Experimental results

When SrMoO4 is measured, the melting point is 1773 K.
Researchers measured Ga2Se3 (α) and found that its melting point is 1293 K.
Researchers measured HgCl2 and found that its melting point is 549.15 K.
Researchers measured Ca5(PO4)3F (P63/m, apatite, Nd-doped) and found that its melting point is 1993 K.
Researchers measured N2 (solid) and found that its melting point is 63.5 K.
When La (Im-3m, γ, bcc) is measured, the melting point is 1194 K.
When MgTi2O5 (congruent) is measured, the melting point is 1963 K.
Researchers measured Se2O5 (melts with violent decomposition) and found that its melting point is 497 K.
Researchers measured SnS (Pnma, orthorhombic) and found that its melting point is 1155 K.
Researchers measured CuAlSe2 and found that its melting point is 1470 K.
When H2O (ice, temperature on IPTS-68 scale) is measured, the melting point is 273.15 K.
When Ne (solid, triple point) is measured, the melting point is 24.55 K.
When Fe3O4 (β) is measured, the melting point is 1870 K.
When Y2O3 (approximate) is measured, the melting point is 2683 K.
Researchers measured Mo and found that its melting point is 2910 K.
Researchers measured Ga (orthorhombic, A11) and found that its melting point is 302.92 K.
When KMg3AlSi3O10F2 is measured, the melting point is 1670 K.
Researchers measured GaCl3 and found that its melting point is 350.7 K.
Researchers measured LiNO3 and found that its melting point is 526.2 K.
When SrCeO3 (Pnma, orthorhombic perovskite) is measured, the melting point is 2266 K.
When ZnBr2 (R-3m, CdCl2 type) is measured, the melting point is 675 K.
Researchers measured Bi2S3 and found that its melting point is 1023 K.
Researchers measured Tl2Bi3 and found that its melting point is 487 K.
Researchers measured CoSn (incongruent, peritectic decomposition) and found that its melting point is 1209 K.